Laboratory data

## Cu0.6Ni0.1Zn0.3 (for Zn, 1073 to 1173 K)
Measured results
activation energy of diffusion: 34 kcal/mol

## Ti (Im-3m, β, for Co, 1173 to 1523 K)
Measured results
activation energy of diffusion: 30.6 kcal/mol